Al10V
Band gap: 0 eV

MnAl3
Band gap: 0 eV